{"formula": "CaCu3Ti4O12 (polycrystal)", "source": "measured", "unit cell": "a = 7.39 Å"}